- ZrC (carbon-deficient, ZrC0.89 to ZrC0.94, 298 K): elastic constant C11 (measured) 472 GPa
- GaSb (300 K): elastic constant C11 (measured) 88.34 GPa